Values from experiment

C (Fd-3m, film, diamond, CVD) by measurement -> thermal conductivity 400 W/(m K)
Cd by measurement -> thermal conductivity 93 W/(m K)
Ni (solid at the melting point) by measurement -> thermal conductivity 70 W/(m K)
Be (373 K) by measurement -> thermal conductivity 142 W/(m K)
AlN (ceramic, sintered with Y2O3-CaC2 additive, 1850 C, 4 h, 25 MPa) by measurement -> thermal conductivity 223 W/(m K)
ZrC (Fm-3m, cubic, NaCl-type) by measurement -> thermal conductivity 21 W/(m K)
Bi2Te2Se (conductivity 0.85e4 S/m) by measurement -> thermal conductivity 1.6 W/(m K)
Yb0.06Y2.94Al5O12 (98 K) by measurement -> thermal conductivity 34 W/(m K)